## ZnS (F-43m, zincblende, 300 K)
Measured results
static permittivity: 9

## (Pb0.94Sr0.06)(Ti0.47Zr0.53)O3 (ceramic, poled, perpendicular to poling axis, constant strain (clamped))
Measured results
static permittivity: 730

## BN (hexagonal, CVD bulk, at 4.8 GHz, 293 to 773 K)
Measured results
static permittivity: 5.12

## Si3N4 (amorphous, film, vapor-phase or sputtered film)
Measured results
static permittivity: 6.5

## NH4H2PO4 (ADP, along a)
Measured results
static permittivity: 56

## In2S3
Measured results
static permittivity: 13.5

## LiNbO3 (clamped, from infrared data, along c, 298 K)
Measured results
static permittivity: 26

## GaAs (approximate)
Measured results
static permittivity: 13

## Bi0.49La0.01Na0.5TiO3 (ceramic, rhombohedral, at 100 kHz, 298 K)
Measured results
static permittivity: 730

## BaO (cubic, at 1 MHz)
Measured results
static permittivity: 34

## Si (low-frequency)
Measured results
static permittivity: 11.8

## PbTiO3 (ceramic, poled, free, along poling axis)
Measured results
static permittivity: 150

## Al2O3 (R-3c, ceramic, corundum, at 1 MHz, 99.9% purity)
Measured results
static permittivity: 9.9

## La0.75Mg0.5Ta0.25W0.25O3 (ceramic, perovskite, at microwave frequency)
Measured results
static permittivity: 24

## MgF2 (film, evaporated film capacitor)
Measured results
static permittivity: 6.5

## CsNO3 (at 0.5 MHz, along c, 298 K)
Measured results
static permittivity: 8.3